Measured properties

Q: What band gap has been measured for ZnS (phosphor host, Ag or Cu activated)?
A: 3.8 eV.

Task: give the experimental result for B (R-3m, β-rhombohedral, extrapolated to 0 K, approximate, intrinsic resistivity slope).
Answer: band gap 1.42 eV

Q: What band gap has been measured for ZnS (direct)?
A: 3.67 eV.

Task: give the experimental result for CdSe (0 K).
Answer: band gap 1.8 eV

Task: give the experimental result for InAs (polycrystal, direct, n = 5e16 to 2.5e18 cm-3, photoconductivity, 100 K).
Answer: band gap 0.4 eV

Q: What band gap has been measured for PbS (direct)?
A: 0.41 eV.

Task: give the experimental result for InN (film, hexagonal, A gap, extrapolated to zero electron density, corrected for band filling, spectroscopic ellipsometry).
Answer: band gap 0.68 eV

Task: give the experimental result for GaAs0.7P0.3 (direct).
Answer: band gap 1.8 eV

Q: What band gap has been measured for GaSb (near room temperature)?
A: 0.67 eV.

Q: What band gap has been measured for AgGaTe2 (chalcopyrite, direct, 298 K)?
A: 1.32 eV.

Task: give the experimental result for AgAlS2 (I-42d, chalcopyrite).
Answer: band gap 3.13 eV

Task: give the experimental result for AgInS2 (I-42d, chalcopyrite, direct).
Answer: band gap 1.87 eV